As measured, Cu3AsS4 (at 588 nm, enargite, natural mineral, As partly replaced by Sb, greatest principal value) is found to have a reflectance of 27.9 %.
Mn (at 254 nm) was studied experimentally, and its reflectance equals 46 %.
As measured, InAs (at 826.6 nm, calculated from measured dielectric constants) is found to have a reflectance of 33.7 %.
Cu (at 400 nm, native copper, mean, unpolarised) was studied experimentally, and its reflectance equals 46.2 %.
LiAlSi2O6 ((100) face, at 22000 nm, spodumene, natural crystal, along b) was studied experimentally, and its reflectance equals 37.3 %.
Ag2FeSnS4 (I-42m, at 640 nm, hocartite, R1 polarisation; natural, some Zn on Fe site) was studied experimentally, and its reflectance equals 25.2 %.
As measured, TiO2 (P42/mnm, at 248 nm, rutile, from measured n and k, along c) is found to have a reflectance of 34 %.
As measured, IrAs2 (P21/c, at 589 nm, iridarsenite, R1, natural grain with minor Ru) is found to have a reflectance of 44.9 %.
PbTe (at 546 nm, altaite) was studied experimentally, and its reflectance equals 69.8 %.
Cu (at 10000 nm, polished, near-normal incidence) was studied experimentally, and its reflectance equals 98.4 %.
As measured, Fe0.898S (at 546 nm, hexagonal pyrrhotite, 47.3 at. % metals, along c) is found to have a reflectance of 39.2 %.
As measured, Ag (at 800 nm, freshly prepared polished mirror) is found to have a reflectance of 96.3 %.